Measured properties

compound & method & formation enthalpy [kcal/mol] \\
\hline
KCrCl3 & experiment & -203.7 \\